Reported measurements

Researchers measured Pb14Sb30O5S54 (scainiite, monoclinic) and found that its unit cell is a = 52.01 Å. Researchers measured Co2AlTa (Fm-3m, L2_1 (Heusler)) and found that its unit cell is a = 5.927 Å. Researchers measured MoSi2 (I4/mmm, C11b (MoSi2 type)) and found that its unit cell is a = 3.208 Å, c = 7.9 Å. When Li0.025Ni0.975O1.063 (NaCl-type, 298 K) is measured, the unit cell is a = 4.164 Å. When Tm(Fe0.78Mo0.22)12 (I4/mmm, ThMn12 type) is measured, the unit cell is a = 8.527 Å, c = 4.79 Å. When K4Mg4(SO4)4Cl4(H2O)11 (kainite) is measured, the unit cell is a = 19.72 Å, b = 16.23 Å, c = 9.53 Å. Researchers measured CeMn8.45Ni3.55 (I4/mmm, ThMn12 type) and found that its unit cell is a = 8.684 Å, c = 4.863 Å. When Cs2KDyCl6 (Fm-3m, elpasolite (cubic K2NaAlF6 type)) is measured, the unit cell is a = 11.159 Å.